AlN (film, at 300 nm) by measurement -> refractive index 2.08
Al2O3 (R-3c, at 589 nm, corundum, in the basal plane) by measurement -> refractive index 1.76
KH2AsO4 (at 589 nm, tetragonal, in the basal plane, 298 K) by measurement -> refractive index 1.5674
MgO (Fm-3m, at 589 nm, periclase) by measurement -> refractive index 1.738